In the laboratory, Al (99.6% pure, annealed) shows a density of 2.7 g/cm³. In the laboratory, Na0.95Ca0.05Al1.05Si2.95O8 (albite, specific gravity) shows a density of 2.61 g/cm³. In the laboratory, Er2(SO4)3 (Pbcn, orthorhombic) shows a density of 3.75 g/cm³. According to lab measurements, U (orthorhombic, 293 K) has a density of 18.97 g/cm³. According to lab measurements, Cd(OH)2 (hexagonal) has a density of 4.79 g/cm³. In the laboratory, Ca3La2Sn3S12 (hexagonal, calculated from lattice parameters) shows a density of 4.118 g/cm³. In the laboratory, BaGeSe3 (Pnnm, X-ray density) shows a density of 4.93 g/cm³. According to lab measurements, Be (drawn wire) has a density of 1.84 g/cm³. According to lab measurements, Au (296.5 K) has a density of 19.283 g/cm³. In the laboratory, YS (cubic, theoretical density) shows a density of 4.95 g/cm³. According to lab measurements, NH4I (Pm-3m, α, CsI type, 253 K) has a density of 2.86 g/cm³. In the laboratory, Rb (110 K) shows a density of 1.6 g/cm³. In the laboratory, CeC shows a density of 7.483 g/cm³. According to lab measurements, CaB6 (Pm-3m, D2_1) has a density of 2.43 g/cm³. According to lab measurements, MgCrO4(H2O)7 (P212121, orthorhombic) has a density of 1.66 g/cm³. According to lab measurements, SiO2 (amorphous, silica glass for optical fibre) has a density of 2.25 g/cm³. According to lab measurements, CsNO3 has a density of 3.635 g/cm³. According to lab measurements, CaF2 (fluorite, printed as specific gravity) has a density of 3.18 g/cm³. In the laboratory, K2Cd3Te4 (orthorhombic, X-ray density, 193 K) shows a density of 4.93 g/cm³. According to lab measurements, Al2O3 (γ' (cubic)) has a density of 3.31 g/cm³. According to lab measurements, ZrCl4 (P2/c, monoclinic) has a density of 2.8 g/cm³. In the laboratory, Cs3Bi (Fd-3m, cubic, calculated density) shows a density of 5.01 g/cm³. In the laboratory, NH4Nd(SO4)2(H2O)4 (P21/c) shows a density of 2.584 g/cm³. In the laboratory, PuFe2 (Fd-3m, Cu2Mg type) shows a density of 12.53 g/cm³. In the laboratory, Ca3Mn4(PO4)4(OH)6(H2O)3 (robertsite) shows a density of 3.17 g/cm³. According to lab measurements, MgCl2(H2O)6 (277 K) has a density of 1.5907 g/cm³. According to lab measurements, Ti (99.5% commercial purity) has a density of 4.51 g/cm³. In the laboratory, Ho6NiSi2S14 (hexagonal, from X-ray lattice parameters) shows a density of 5.5448 g/cm³. In the laboratory, Na2CaMg5Si8O22F2 (fluor-richterite) shows a density of 3.033 g/cm³. According to lab measurements, K2ZrSi6O15 (dalyite, triclinic) has a density of 2.84 g/cm³. In the laboratory, Zn3(AsO4)2(H2O)8 (C2/m, köttigite) shows a density of 3.31 g/cm³. According to lab measurements, BaLi0.5Os0.5O3 (perovskite, X-ray density) has a density of 7.094 g/cm³.